Reported measurements

When GaAs (donor, As site, for Se) is measured, the defect level below the conduction band is 5.9 meV.
Researchers measured GaN (film, donor, ion-implanted and annealed, about 25% compensation assumed, for Si) and found that its defect level below the conduction band is 28 meV.
When CdS (donor, from fit to carrier concentration versus temperature, for In) is measured, the defect level below the conduction band is 27 meV.
When GaAs (donor, Ga site, for Pb) is measured, the defect level below the conduction band is 5.8 meV.
Researchers measured SiC (P63mc, 6H, donor, shallowest level, for N) and found that its defect level below the conduction band is 85 meV.
When Ge (donor, substitutional, at liquid-helium temperature, for As) is measured, the defect level below the conduction band is 14 meV.
Researchers measured GaP (donor, V site, for S) and found that its defect level below the conduction band is 107 meV.
Researchers measured Hg0.61Cd0.39Te (film, donor, As on cation site, inferred from bound-exciton peak, for As) and found that its defect level below the conduction band is 8.5 meV.
When GaP (donor, P site, optical, for Te) is measured, the defect level below the conduction band is 96 meV.
When SiC (4H, donor, cubic site, for P, 300 K) is measured, the defect level below the conduction band is 93 meV.
Researchers measured Ga2O3 (C2/m, film, 1.2e+18 carriers per cm³, β, donor, Ga site, lowered by heavy doping, for Si) and found that its defect level below the conduction band is 17 meV.
Researchers measured Ga2O3 (C2/m, film, 1.9e+17 carriers per cm³, β, donor, doping-dependent activation energy, for Si) and found that its defect level below the conduction band is 31 meV.
Researchers measured Si (double donor, singly ionized state (+/2+), ground state, for oxygen thermal donor TDD6) and found that its defect level below the conduction band is 128 meV.
Researchers measured CdTe (F-43m, zincblende, donor, for Al) and found that its defect level below the conduction band is 14 meV.
Researchers measured Si (electron trap, four-fold coordinated (FFC) configuration, for trivacancy) and found that its defect level below the conduction band is 75 meV.
Researchers measured ZnSe (donor, for Al) and found that its defect level below the conduction band is 26 meV.